{"formula": "Co0.03Au0.06Rh0.23Ir0.24Pd0.16Pt0.28Te2 (1T-NiTe2 type)", "source": "measured", "superconducting temperature [K]": 2.5}
{"formula": "Be (crystalline)", "source": "measured", "superconducting temperature [K]": 0.026}
{"formula": "Tl0.7Cd0.3BaLaCuO5", "source": "measured", "superconducting temperature [K]": 48}
{"formula": "Ti0.7Nb0.3 (approximate, annealed 1 h at 500 C)", "source": "measured", "superconducting temperature [K]": 7}
{"formula": "La0.9Th0.1C1.5 (A2C3 structure, cubic)", "source": "measured", "superconducting temperature [K]": 12.9}
{"formula": "YBa2Cu3O7 (film, onset, transition width about 2 K, epitaxial film on SrTiO3)", "source": "measured", "superconducting temperature [K]": 89}
{"formula": "W (Im-3m, bcc)", "source": "measured", "superconducting temperature [K]": 0.014}
{"formula": "V3Ga0.5Sn0.5 (Pm-3n, A15)", "source": "measured", "superconducting temperature [K]": 5.6}
{"formula": "Ti0.05Nb0.95", "source": "measured", "superconducting temperature [K]": 9.41}
{"formula": "NbS2 (2H, approximate)", "source": "measured", "superconducting temperature [K]": 6}
{"formula": "Bi2Sr2CaCu2O8", "source": "measured", "superconducting temperature [K]": 94}
{"formula": "YBa2Cu3O7 (film, high-fluence PLD film on 10.5 degree vicinal LaAlO3, transition width 0.7 K)", "source": "measured", "superconducting temperature [K]": 90.1}
{"formula": "SrTiO3 (1e+20 carriers per cm³, perovskite, Nb-doped, maximum against carrier concentration, approximate)", "source": "measured", "superconducting temperature [K]": 0.45}
{"formula": "La1.85Ba0.15CuO4 (approximate value)", "source": "measured", "superconducting temperature [K]": 35}
{"formula": "YBa2Cu3O7 (ceramic, approximate onset, oxygen content 7-delta not determined)", "source": "measured", "superconducting temperature [K]": 90}
{"formula": "YBa2Cu3O6.45", "source": "measured", "superconducting temperature [K]": 37}
{"formula": "Ba0.6K0.4BiO3 (oxygen stoichiometry approximate)", "source": "measured", "superconducting temperature [K]": 30}
{"formula": "YBa2(Cu0.975Zn0.025)3O7 (orthorhombic)", "source": "measured", "superconducting temperature [K]": 62}
{"formula": "YbBa2Cu3O7 (ceramic, orthorhombic YBa2Cu3O7-x type, oxygen content 7-x, x not stated; nominal composition)", "source": "measured", "superconducting temperature [K]": 87}
{"formula": "KC8.8 (graphite intercalation compound)", "source": "measured", "superconducting temperature [K]": 0.125}
{"formula": "Sm1.2Ba1.8Cu3O7.09 (tetragonal 1-2-3, zero resistance)", "source": "measured", "superconducting temperature [K]": 29}
{"formula": "Be (amorphous, film, vapour-quenched onto liquid-He-cooled substrate)", "source": "measured", "superconducting temperature [K]": 8}
{"formula": "UBe13 (bulk superconductor)", "source": "measured", "superconducting temperature [K]": 0.9}
{"formula": "TlBaLaCuO5 (P4/mmm, approximate maximum value)", "source": "measured", "superconducting temperature [K]": 40}